Laboratory data

formula, source, melting point [°C]
K2TaF7, measured, 770
CuSbSe2, measured, 480
Yb, measured, 817
"Sn (IPTS-68 scale, freezing point at 1 atm)", measured, 231.97